## Ta (Im-3m, bcc, calorimetric)
Experimental results
Debye temperature: 230 K

## Ir
Experimental results
Debye temperature: 430 K

## PbSe (average over 20-260 K, calorimetric)
Experimental results
Debye temperature: 160 K

## Ar (solid, from T^3 law, 0.2-2 K, calorimetric)
Experimental results
Debye temperature: 93 K

## Re (calorimetric)
Experimental results
Debye temperature: 418 K

## Na (from low-temperature heat capacity, calorimetric)
Experimental results
Debye temperature: 160 K

## KCl0.618Br0.382 (Fm-3m, rock salt, Hill average from single-crystal constants, elastic, 298 K)
Experimental results
Debye temperature: 201.3 K

## Ge
Experimental results
Debye temperature: 400 K